Laboratory data

[lab-measured] Pt (electrode): work function = 5.4 eV
[lab-measured] W (mean of several measurements): work function = 4.5 eV
[lab-measured] BaB6 (thermionic): work function = 3.5 eV
[lab-measured] Zr (Richardson value): work function = 4.1 eV
[lab-measured] WC (Richardson constant 2.7 A/cm2K2): work function = 3.6 eV
[lab-measured] W (value at 0 K): work function = 4.5 eV
[lab-measured] Sn: work function = 4 eV
[lab-measured] K (Im-3m, bcc, 298 K): work function = 2.3 eV
[lab-measured] BaB6 (effective, with Richardson constant 16 A/cm2/K2): work function = 3.5 eV
[lab-measured] ZrB2: work function = 3.6 eV
[lab-measured] Pt (film, metal gate): work function = 5.7 eV
[lab-measured] Rb (approximate): work function = 2.2 eV